SbCl3 (298 K) | lab-measured | standard entropy 44 cal/(mol K)